Co (P63/mmc, hcp, 298 K) by measurement -> elastic constant C44 75.3 GPa
CaF2 (fluorspar, 298 K) by measurement -> elastic constant C44 34.7 GPa
ZrC (Fm-3m, rock salt (B1)) by measurement -> elastic constant C44 160 GPa
UPt3 (P63/mmc, hexagonal, 300 K) by measurement -> elastic constant C44 37.4 GPa
Cu (cubic, 298 K) by measurement -> elastic constant C44 75.7 GPa
K (cubic, 295 K) by measurement -> elastic constant C44 1.88 GPa
Mg1.82Fe0.18SiO4 (olivine, 298 K) by measurement -> elastic constant C44 63.5 GPa
GaSb (F-43m, zinc blende, 300 K) by measurement -> elastic constant C44 43.2 GPa
La1.86Sr0.14CuO4 (297 K) by measurement -> elastic constant C44 67.4 GPa
Na (Im-3m, bcc, 299 K) by measurement -> elastic constant C44 4.34 GPa
AgBr (Fm-3m, NaCl type, adiabatic, 300 K) by measurement -> elastic constant C44 7.24 GPa
Ti0.862Cr0.138 (Im-3m, bcc, 300 K) by measurement -> elastic constant C44 44.2 GPa
Pd (80 K) by measurement -> elastic constant C44 70.2 GPa
Ag (Fm-3m, fcc, adiabatic, 298 K) by measurement -> elastic constant C44 45.4 GPa
Au (extrapolated to 0 K, 0 K) by measurement -> elastic constant C44 45.4 GPa
Be (hexagonal, 225 K) by measurement -> elastic constant C44 164.6 GPa